- HgBa2Ca4Cu5O12 (Hg-1245, onset, as-prepared, overdoped, excess oxygen): superconducting temperature (measured) 100 K
- Zr3Tl (Pm-3n, A15): superconducting temperature (measured) 0.9 K
- LaFeAsO0.9F0.1 (resistive midpoint, nominal composition): superconducting temperature (measured) 23 K
- Nb35Ti60Zr5: superconducting temperature (measured) 8.6 K
- CaKFe4As4 (1144): superconducting temperature (measured) 35 K
- Ta15Nb35Hf15Re10Ti25 (Im-3m, bcc, arc-melted, nominal composition): superconducting temperature (measured) 4.1 K
- Hg (α): superconducting temperature (measured) 4.156 K
- YBa2Cu4O8 (film, onset, oriented sol-gel film on Ag, heated at 800 C): superconducting temperature (measured) 80 K
- PtV3.5 (Pm-3n, A15): superconducting temperature (measured) 1.26 K
- MgCNi3 (perovskite): superconducting temperature (measured) 8 K
- HfV2: superconducting temperature (measured) 9.4 K
- Bi2Ca2Sr2Cu3O10 (approximate maximum value): superconducting temperature (measured) 110 K
- Y2PdGe3 (P6/mmm, AlB2 type): superconducting temperature (measured) 3 K
- Os (natural isotopic composition): superconducting temperature (measured) 0.71 K
- Ti (film, condensed thin film): superconducting temperature (measured) 1.3 K
- HgBa2CuO4.049: superconducting temperature (measured) 70 K
- NdO0.75F0.25FeAs (1111): superconducting temperature (measured) 55 K
- Bi2Sr2CaCu2O8 (representative value, dominant lower-Tc phase): superconducting temperature (measured) 84 K
- YBa2Cu3O7 (powder, nominal O7-x, x not stated; minor Cu2+ impurity phase): superconducting temperature (measured) 92 K
- Nb0.75Zr0.25 (arc-melted, annealed): superconducting temperature (measured) 10.6 K
- HgBa2Ca3Cu4O10 (P4/mmm, tetragonal, oxygen content 10+delta): superconducting temperature (measured) 126 K
- Nb3Sn2 (orthorhombic): superconducting temperature (measured) 2.6 K
- Bi1.7Pb0.3Sr2Ca2Cu3O10 (ceramic, 2223, nominal cation composition, oxygen content not determined): superconducting temperature (measured) 109 K
- HgBa2Ca2Cu3O8 (at 1 atm): superconducting temperature (measured) 133 K